Experimental results

formula & method & Pockels coefficient [pm/V] \\
\hline
Sr0.61Ba0.39Nb2O6 (r51) & experiment & 42 \\
Bi12GeO20 (at 633 nm) & experiment & 3.4 \\
LiTaO3 (at 632.8 nm, r33, clamped, 298 K) & experiment & 28 \\
Ba0.8Na0.4Nb2O6 (at 633 nm, orthorhombic (mm2), r33, clamped) & experiment & 30 \\